## Ba0.95Ca0.05Ti0.90Sn0.10O3 (ceramic, approximate)
Measured results
piezoelectric coefficient d33: 630 pC/N

## K0.465Na0.465Li0.05Ag0.02Nb0.95Ta0.05O3 (ceramic, perovskite, poled ceramic, 298 K)
Measured results
piezoelectric coefficient d33: 223 pC/N